When ZnS (at 589 nm, sphalerite) is measured, the refractive index is 2.37.

When PbO (at 589 nm, massicot, anisotropic crystal) is measured, the refractive index is 2.61.